Reported measurements

According to lab measurements, MnO2 (pyrolusite) has a band gap of 0.25 eV.
In the laboratory, MnP4 (C2/c, monoclinic 8-layer (8L), thermal gap, twice the resistivity activation energy, resistivity vs temperature) shows a band gap of 0.28 eV.
In the laboratory, Pr3Ge2S8I (monoclinic) shows a band gap of 2.9 eV.
According to lab measurements, Ce3Cl(SiS4)2 (monoclinic) has a band gap of 2.77 eV.
In the laboratory, AgBr (optical excitation energy) shows a band gap of 2.6 eV.
According to lab measurements, CdSiP2 (I-42d, chalcopyrite, pseudodirect, 77 K) has a band gap of 2.1 eV.
In the laboratory, GaAs (approximate value, 300 K) shows a band gap of 1.43 eV.
According to lab measurements, Cu2S (film, γ (chalcocite), indirect, converted from CdS, transmission and reflection, 80 K) has a band gap of 1.26 eV.
According to lab measurements, SnSe2 (P-3m1, CdI2 type, indirect, forbidden transitions, optical absorption edge, 300 K) has a band gap of 1.0 eV.
In the laboratory, PbO (α, direct) shows a band gap of 1.96 eV.
In the laboratory, Cu0.09In0.09Zn1.82S2 (solid solution of CuInS2 and ZnS) shows a band gap of 2.3 eV.
In the laboratory, ZnIn2Se4 shows a band gap of 1.95 eV.
According to lab measurements, Na4SnSe4 (tetragonal) has a band gap of 2.17 eV.
According to lab measurements, SnTe (band order inverted relative to PbTe, 77 K) has a band gap of 0.26 eV.
According to lab measurements, As2Se3 (amorphous) has a band gap of 1.6 eV.
According to lab measurements, CdTe (film, solar cell absorber layer) has a band gap of 1.4 eV.
According to lab measurements, Bi2O3 (tetragonal) has a band gap of 2.78 eV.
According to lab measurements, Zn3P2 (α, direct) has a band gap of 1.5 eV.
According to lab measurements, SnSe2 (n-type) has a band gap of 1.0 eV.
In the laboratory, Si (n-type, 300 K) shows a band gap of 1.11 eV.
In the laboratory, MoSe2 (indirect) shows a band gap of 1.1 eV.
In the laboratory, Si (Fd-3m, diamond, indirect, to X; spin-orbit splitting removed) shows a band gap of 1.13 eV.
According to lab measurements, GeS (Pnma, orthorhombic) has a band gap of 1.65 eV.
According to lab measurements, GaAs (cubic (-43m)) has a band gap of 1.42 eV.